Experimental results

compound & method & Curie temperature [°C] \\
\hline
Ba0.75Ca0.25Fe11.6Zn0.2Ti0.2O19 (powder) & experiment & 366 \\
SrFe12O19 (hexagonal) & experiment & 450 \\
CoCrFeO4 (film, approximate) & experiment & 150 \\
Fe2.4Ti0.6O4 (Fd-3m, spinel, exact stoichiometry) & experiment & 150 \\
Bi2DyFe3.8Al1.2O12 (film, garnet) & experiment & 175 \\
BaZn1.5Fe16.5O27 (W-type hexaferrite) & experiment & 450 \\
Fe3Al (BiF3 type (D03)) & experiment & 500 \\
Fe (α (ferrite)) & experiment & 770 \\
Li0.5Fe1.75Ga0.75O4 (quenched from 1200 °C) & experiment & 276 \\
Fe3O4 (Fd-3m, magnetite, inverse spinel) & experiment & 580 \\
Dy & experiment & -181 \\
Co66Fe5Cr9Si5B15 (amorphous) & experiment & 210 \\